BaO2 (for O-O) | measured | bond length 1.48 Å
TiF4 (ZrCl4 type, shortest of the inequivalent bonds, for Ti-F) | measured | bond length 1.716 Å
Gd2Cl2C2 (monoclinic, within C2 unit, for C-C) | measured | bond length 1.33 Å
KBr (Fm-3m, rock salt, for K-Br) | measured | bond length 3.3 Å
Li2Si (C2/m, for Li-Si) | measured | bond length 2.59 Å
ThO2 (Fm-3m, thorianite, for Th-O) | measured | bond length 2.425 Å
MgAl2O4 (Fd-3m, spinel, for Al-O) | measured | bond length 1.928 Å
Hg2(BrO3)2 (for Hg-Hg) | measured | bond length 2.507 Å
KVO3 (terminal oxygen, for V-O) | measured | bond length 1.66 Å
PuSi2 (P6/mmm, β, AlB2 type, Si-deficient, composition near Pu2Si3, for Si-Si) | measured | bond length 2.24 Å
Cs11O3Rb7 (P212121, mean of shortest metal-metal contacts within cluster, for Cs-Cs) | measured | bond length 3.71 Å
N3P3Br6 (Pnma, P(1)-Br(2), for P-Br) | measured | bond length 2.158 Å
BeO (for Be-O) | measured | bond length 1.63 Å
MgSO4(H2O)4 (water 1, H1, for O-H) | measured | bond length 0.97 Å
Tm3Fe5O12 (Ia-3d, garnet, octahedral Fe site, for Fe-O, 673 K) | measured | bond length 2.007 Å
FeSiO3 (ferrosilite, mean of six, M2 site, for Fe-O) | measured | bond length 2.223 Å